Values from experiment

## ZrO2 (typical value, 873.2 K)
Experimental results
thermal conductivity: 2 W/(m K)

## KAlSi3O8 (microcline, bulk average, natural mineral, from water-saturated powder)
Experimental results
thermal conductivity: 2.6 W/(m K)